compound & method & density [g/cm³] \\
\hline
Bi4Se2S (laitakarite) & experiment & 7.93 \\
Ga1.4In0.6Se3 (P63mc, wurtzite) & experiment & 5.17 \\
GaI3NH3 (powder, 298 K) & experiment & 3.635 \\
Cd(NH2)2 (powder, described as amorphous powder) & experiment & 3.05 \\
Ge (cubic, 298 K) & experiment & 5.313 \\
LiF (W-doped scintillator) & experiment & 2.64 \\
PbMoO4 (I41/a, scheelite) & experiment & 6.811 \\
EuCl3 (hexagonal, 298 K) & experiment & 4.5 \\
CoIn2S4 (Fd-3m, spinel) & experiment & 4.726 \\
Ga (base-centred orthorhombic, 293 K) & experiment & 5.907 \\
SmN (cubic, theoretical density) & experiment & 8.5 \\
BN (P63/mmc, hexagonal (h-BN)) & experiment & 2.18 \\
UHg3 (hexagonal) & experiment & 14.88 \\
TiO2 (P42/mnm, rutile) & experiment & 4.27 \\
Ag2Pb3Si2S8 (cubic, calculated from X-ray cell, 80 K) & experiment & 5.619 \\
SiC (ceramic, sintered, mixed 4H/6H, powder with 0.38 wt% O) & experiment & 3.18 \\
Fe2B (tetragonal, theoretical density) & experiment & 7.34 \\
AgCl (chlorargyrite, printed as specific gravity) & experiment & 5.556 \\
ThN (Fm-3m, NaCl-type, X-ray density, 298 K) & experiment & 11.909 \\
Ca12Al14O33 (cubic, stable form) & experiment & 2.69 \\
AuIn2 (cubic) & experiment & 10.3 \\
KO2 (tetragonal, 298 K) & experiment & 2.14 \\
Fe2SiO4 (Pnma, olivine, 298 K) & experiment & 4.397 \\
CeO2 & experiment & 7.28 \\